Values from experiment

When Na2ZrSi2O7 (P-1, parakeldyshite, measured specific gravity) is measured, the density is 3.39 g/cm³.
Researchers measured RuPAs (Pnnm, loellingite, 298 K) and found that its density is 7.41 g/cm³.
When ZnAl2O4 (Fd-3m, spinel) is measured, the density is 4.59 g/cm³.
Researchers measured TlI (β) and found that its density is 7.3 g/cm³.
Researchers measured SiO2 (quartz, given as specific gravity) and found that its density is 2.6 g/cm³.
Researchers measured MnO2 (298 K) and found that its density is 4.9 g/cm³.
When U (approximate value) is measured, the density is 19.05 g/cm³.
When Er3Ge1.382S7 (hexagonal) is measured, the density is 5.838 g/cm³.
Researchers measured Zn (solid phase) and found that its density is 7.1 g/cm³.
Researchers measured BaAl2Si2O8 (C2/c, monoclinic celsian, 298 K) and found that its density is 3.39 g/cm³.
Researchers measured Gd3Ga5O12 (Ia-3d, garnet, average specific gravity) and found that its density is 7.02 g/cm³.
When Tl2LiGdCl6 (10% Ce-doped) is measured, the density is 4.75 g/cm³.
When SiO2 (amorphous, sol-gel silica) is measured, the density is 2.204 g/cm³.
When FeO(OH) (lepidocrocite) is measured, the density is 4.1 g/cm³.
When ZrSiO4 (I41/amd, zircon, typical value, natural undamaged (high) zircon) is measured, the density is 4.7 g/cm³.
When TaB (orthorhombic) is measured, the density is 14 g/cm³.
When Mn3Ga2Ge3O12 (Ia-3d, garnet, directly measured, not X-ray) is measured, the density is 5.4 g/cm³.
Researchers measured Mn2TiO4 (α) and found that its density is 4.49 g/cm³.
When Bi (printed as specific gravity) is measured, the density is 9.747 g/cm³.
When Bi6Te2O13 (pingguite, natural mineral, directly measured) is measured, the density is 8.44 g/cm³.
Researchers measured Rb2O3 (273 K) and found that its density is 3.53 g/cm³.
When ZnSb (orthorhombic, 298 K) is measured, the density is 6.33 g/cm³.
Researchers measured Na2ZnGe2Se6 (tetragonal, calculated from X-ray cell) and found that its density is 4.303 g/cm³.
Researchers measured TiS2 (C6) and found that its density is 3.27 g/cm³.